Laboratory data

compound	second-harmonic coefficient (lab-measured) [pm/V]
KH2PO4 (at 694.3 nm, d14)	0.43
ZnS (P63mc, at 1064 nm, α, d15)	5.8
LiTaO3 (at 1058.2 nm, d33, relative to KDP d36)	-16.4
AgGaS2 (I-42d, at 10600 nm, chalcopyrite, d36)	13.4
KBe2BO3F2 (R32, d11)	0.47
LaBGeO5 (at 1064 nm, d33)	0.35
Ag3SbS3 (at 10600 nm, d15)	8.38